Reported measurements

composition, source, static permittivity
"PbYb0.3Nb0.3Ti0.4O3 (film, perovskite, epitaxial (001) film, along [001])", measured, 1000
"BaSO4 (barite, at radio frequencies, along a)", measured, 7.1
"Al2O3 (ceramic, at 1 MHz, 99% Al2O3 ceramic)", measured, 9.3
"Al2O3 (ceramic, 99% Al2O3 ceramic, at MHz frequency)", measured, 9.35
"Sb2Te3 (R-3m, trigonal, along c)", measured, 36.5
"Ca0.65La0.35Ti0.65Al0.35O3 (Pnma, ceramic, orthorhombic perovskite, at microwave frequencies, sintered at 1350 °C)", measured, 44
"SiO2 (quartz, constant stress, in the basal plane)", measured, 4.5
"LiTaO3 (along c, 298 K)", measured, 47
"PbZn0.3067Nb0.6133Ti0.08O3 (perovskite, constant stress, poled along pseudocubic [001], along [001])", measured, 7000
"ZrSiO4 (ceramic, zircon, approximate value)", measured, 12
"La2CuO4 (low temperature, in the basal plane)", measured, 50
"Al2O3 (ceramic, 99.5% alumina ceramic, at 1 MHz)", measured, 9.1
"SiO2 (ceramic, at 1 MHz, weak field, 298 K)", measured, 4.5
"(CaTiO3)0.45(Li0.5Nd0.5TiO3)0.35(Dy0.3333Nd0.3333TiO3)0.2 (ceramic, microwave frequency)", measured, 100.1
"Ba3LaNb3O12 (ceramic, 12R hexagonal perovskite, microwave frequency)", measured, 43.5
"RbBr (Fm-3m, NaCl structure, 298 K)", measured, 4.9
"LiNbO3 (trigonal 3m, clamped, in the basal plane)", measured, 43
"Na0.47Bi0.47Ba0.06TiO3 (film, approximate, 100 Hz-1 MHz, polycrystalline film grown at 730 C on Pt, 298 K)", measured, 700
"Y2O3 (film, sputtered or electron-beam evaporated)", measured, 12
"CaTiO3 (Pnma, orthorhombic perovskite, approximate bulk value)", measured, 180
"CdBr2 (R-3m, C19)", measured, 8.6
"Ba0.27Sr0.73Zr0.963Ti0.027Ta0.01O3 (ceramic, microwave frequencies)", measured, 20
LaAlO3 (microwave), measured, 23.4
Mn(NH4)2(SO4)2(H2O)6 (along a), measured, 6.83
CaBi4Ti3.975W0.025O15 (at 1 kHz), measured, 158
"CsCl (Pm-3m, CsCl structure, 350 K)", measured, 7.03
LaF3 (hexagonal), measured, 13
"ZnSe (zincblende, clamped)", measured, 9.1
"Si3N4 (ceramic, at 1 MHz, typical value for ceramic, 298 K)", measured, 6.1
ZnTe, measured, 10
"BaTiO3 (ceramic, fine-grained, conventional sintering)", measured, 3162
"LiTaO3 (R3c, along a)", measured, 51.7